Reported measurements

formula	Seebeck coefficient (experimental) [μV/K]
CuInSe2 (film, 7.2e+17 carriers per cm³, n-type, carrier density derived from thermopower, 315 K)	-258
Tb (magnon drag peak, along c, 18 K)	-1.8